RuSe2 (298 K) by measurement -> heat capacity 70 J/(mol K)
Ge (298.15 K) by measurement -> heat capacity 23 J/(mol K)
Lu (hcp, 293 K) by measurement -> heat capacity 27 J/(mol K)
Fe4N (P-43m, cubic, 298 K) by measurement -> heat capacity 123 J/(mol K)